Ti0.50Nb0.50H1.94 (powder, dihydride, calorimetric) was studied experimentally, and its Debye temperature equals 288 K.
NaCl (Debye fit near T = 0.3 theta, calorimetric) was studied experimentally, and its Debye temperature equals 280 K.
Dy (approximate value) was studied experimentally, and its Debye temperature equals 157 K.
Fe (Im-3m, bcc, calorimetric, 298 K) was studied experimentally, and its Debye temperature equals 373 K.
As measured, Tl (α, calorimetric, 1 to 20 K) is found to have a Debye temperature of 89 K.
As measured, Ag (fit of Debye model to heat capacity, calorimetric) is found to have a Debye temperature of 215 K.
As measured, Al68Cu17Ru15 (icosahedral quasicrystal, Mackay-type, calorimetric) is found to have a Debye temperature of 527 K.
Ag (from elastic constants at low temperatures, elastic) was studied experimentally, and its Debye temperature equals 235 K.